Task: give the experimental result for LiAlSi2O6 (at 589 nm, uniaxial form, along c).
Answer: refractive index 1.524

Task: give the experimental result for KHSO4 (at 589 nm, mercallite, greatest principal value).
Answer: refractive index 1.491

Q: What refractive index has been measured for (NH4)2Mn(SO4)2(H2O)6 (at 589 nm, monoclinic, greatest principal value)?
A: 1.491.

Q: What refractive index has been measured for MgAl2O4 (film, at 550 nm, sputtered film)?
A: 1.7.